Values from experiment

formula & method & cohesive energy [kcal/mol] \\
\hline
Bi (rhombohedral, sublimation enthalpy to monatomic gas, 298.15 K) & experiment & 49.5 \\
Rb (heat of sublimation) & experiment & 20.51 \\
La (dhcp, heat of sublimation at 25 C, 298 K) & experiment & 103 \\
Se (heat of formation of gaseous atoms) & experiment & 54 \\
Au & experiment & 87.96 \\
Tl (standard enthalpy of atomization at 298 K, 298 K) & experiment & 43.34 \\
LaS2 & experiment & 377.81 \\
Ti (standard enthalpy of sublimation at 298 K, 298.15 K) & experiment & 113.2 \\